As measured, YB2 (probably sintered sample, 298 K) is found to have a resistivity of 39 μΩ cm.
As measured, C (polycrystal, graphite, pyrolytic graphite, in the basal plane, 1366 K) is found to have a resistivity of 400 μΩ cm.
Na (electrical conductivity, 298 K) was studied experimentally, and its resistivity equals 4.69 μΩ cm.
Nd (dhcp, 298 K) was studied experimentally, and its resistivity equals 65 μΩ cm.
Na (Im-3m, bcc, 293 to 298 K) was studied experimentally, and its resistivity equals 4.9 μΩ cm.
Fe0.8Co0.2 (303 K) was studied experimentally, and its resistivity equals 19.34 μΩ cm.
Fe (Im-3m, bcc, 273 K) was studied experimentally, and its resistivity equals 10 μΩ cm.
Au5Al2 (orthorhombic) was studied experimentally, and its resistivity equals 25.5 μΩ cm.
C48Cs (stage 4 graphite intercalation compound, in the basal plane) was studied experimentally, and its resistivity equals 7.14 μΩ cm.
As measured, Sn (β (tetragonal), 293 K) is found to have a resistivity of 11 μΩ cm.
As measured, Pt0.826Rh0.174 (annealed, composition converted from wt%, 273.15 K) is found to have a resistivity of 19.4 μΩ cm.
Al (conductivity, dc, 298 K) was studied experimentally, and its resistivity equals 2.62 μΩ cm.
Rh (273 K) was studied experimentally, and its resistivity equals 4.33 μΩ cm.
Cu (electrical conductivity) was studied experimentally, and its resistivity equals 1.64 μΩ cm.
V (973.2 K) was studied experimentally, and its resistivity equals 63.1 μΩ cm.
Os (hexagonal) was studied experimentally, and its resistivity equals 9.497 μΩ cm.
Pt (800 K) was studied experimentally, and its resistivity equals 28.7 μΩ cm.
Pt0.916W0.084 (Pt-8 wt% W, 293 K) was studied experimentally, and its resistivity equals 66 μΩ cm.
As measured, Fe0.734Co0.259Cr0.007 (polycrystal, textured sheet, nominal composition, percentages taken as weight) is found to have a resistivity of 22 μΩ cm.
As measured, Cu65Ti35 (amorphous, metallic glass) is found to have a resistivity of 182 μΩ cm.
Fe0.156Ni0.844 (15 wt% Fe, 400 K) was studied experimentally, and its resistivity equals 21.1 μΩ cm.
ZrN0.82 (300 K) was studied experimentally, and its resistivity equals 30 μΩ cm.
As measured, Cu0.9695Pd0.0305 (350 K) is found to have a resistivity of 4.74 μΩ cm.
As measured, Cu (annealed, over 99.90% pure, 293 K) is found to have a resistivity of 1.724 μΩ cm.